Laboratory data

LiGe (I41/a) by measurement -> density 3.75 g/cm³
PbMnO2(OH) (P2, quenselite) by measurement -> density 6.84 g/cm³
C (pyrolytic carbon, pyrolytic carbon, high-temperature CVD) by measurement -> density 2.2 g/cm³
MnFe2(PO4)2(OH)2(H2O)8 (P-1, laueite, X-ray density from cell) by measurement -> density 2.56 g/cm³
Ca2Cu2Si3O10(H2O)2 (P21/m, kinoite, measured specific gravity) by measurement -> density 3.16 g/cm³
Nb2O3(SO4)2 by measurement -> density 3.148 g/cm³
CeS2 (Pnma, orthorhombic) by measurement -> density 4.9 g/cm³
Nd9.5Sn1.8S16 (cubic, calculated from X-ray cell) by measurement -> density 5.55 g/cm³
Ti3Si0.5Al0.5C2 (polycrystal, 298 K) by measurement -> density 4.35 g/cm³
Mg3Si4O10(OH)2 (powder, talc) by measurement -> density 2.77 g/cm³
Cu4Te3 (rickardite, tetragonal) by measurement -> density 7.54 g/cm³
La2(CO3)3(H2O)8 (orthorhombic) by measurement -> density 2.65 g/cm³